Values from experiment

RbCl (polycrystal, pressed at 8,000 atm, 83 K) by measurement -> thermal conductivity 2.9 W/(m K)
Pt0.798Ir0.202 by measurement -> thermal conductivity 18 W/(m K)